Experimental results

Al2O3 was studied experimentally, and its Young's modulus equals 415 GPa.

As measured, SiC is found to have a Young's modulus of 403 GPa.